Measured properties

In the laboratory, MgO (periclase, for Mg) shows a vacancy migration energy of 2.3 eV.

According to lab measurements, RbI (Fm-3m, NaCl structure, for I) has a vacancy migration energy of 1.6 eV.

In the laboratory, CdF2 (for F) shows a vacancy migration energy of 0.45 eV.

According to lab measurements, AgCl (migration enthalpy, for Ag) has a vacancy migration energy of 0.29 eV.

According to lab measurements, Se (derived from tracer self-diffusion, in the basal plane) has a vacancy migration energy of 0.7 eV.

In the laboratory, NaI (for I) shows a vacancy migration energy of 0.77 eV.

According to lab measurements, KBr (anion vacancy, migration enthalpy, for Br) has a vacancy migration energy of 0.91 eV.

In the laboratory, Pt (Fm-3m, fcc) shows a vacancy migration energy of 1.4 eV.